Reported measurements

Researchers measured HoIn (congruent) and found that its melting point is 1270 °C.
When Tl2PbGeS4 (incongruent) is measured, the melting point is 508 °C.
When Ga3As4Se9 (incongruent) is measured, the melting point is 600 °C.
When GeSe2 (listed as liquidus temperature) is measured, the melting point is 740 °C.
When NH4HCO3 (decomposes from 36-60 C) is measured, the melting point is 107.5 °C.
Researchers measured Ga2Cl4 and found that its melting point is 171 °C.
Researchers measured Al2O3 (alumina) and found that its melting point is 2040 °C.
When TiS is measured, the melting point is 1930 °C.
Researchers measured LuB66 (cubic) and found that its melting point is 2100 °C.
When Ba4O3Cl2 (incongruent) is measured, the melting point is 1335 °C.
When YbBr2 is measured, the melting point is 677 °C.
Researchers measured ZnCu0.39 (incongruent) and found that its melting point is 700 °C.
Researchers measured BaZrO3 and found that its melting point is 2690 °C.
Researchers measured Cs3CrCl6 and found that its melting point is 812 °C.
Researchers measured LuB12 (cubic) and found that its melting point is 2170 °C.